Values from experiment

## PbCO3 (cerussite, at about 100 MHz, along c)
Lab-measured results
static permittivity: 19

## KIO3 (P21/m, monoclinic, at 2 MHz)
Lab-measured results
static permittivity: 17